Measured properties

- GaN (F-43m, zincblende, for Ga-N): bond length (experimental) 2 Å